Measurements on FeO(OH) (goethite, natural mineral) yield a refractive index of 2.4.
Measurements on Sr0.61Ba0.39Nb2O6 (at 514 nm, in the basal plane, 298 K) yield a refractive index of 2.4.
Measurements on TiO2 (P42/mnm, at 589 nm, rutile, along c) yield a refractive index of 2.9.
By experiment, one obtains for Al2O3 (amorphous, film, at 550 nm, deposited at 40 C) a refractive index of 1.5.
By experiment, one obtains for BaSnO3 (Pm-3m, at 600 nm, cubic perovskite) a refractive index of 2.1.
Measurements on AlNH4(SO4)2(H2O)12 (at 589.6 nm, cubic) yield a refractive index of 1.5.
By experiment, one obtains for Fe(SO4)Cl(H2O)6 (P21/c, at 589 nm, xitieshanite, least principal value) a refractive index of 1.5.
By experiment, one obtains for Zn(OH)2 (P212121, at 589 nm, wülfingite, least principal value) a refractive index of 1.6.
Measurements on BaF2 (Fm-3m, at 9724 nm, fluorite) yield a refractive index of 1.4.
By experiment, one obtains for Ca2CO3F2 (at 589 nm, greatest principal value) a refractive index of 1.6.
By experiment, one obtains for Tl2Zn(SO4)2(H2O)6 (at 486 nm, monoclinic, greatest principal value) a refractive index of 1.6.
By experiment, one obtains for Sr0.75Ba0.25Nb2O6 (at 630 nm, uniaxial) a refractive index of 2.3.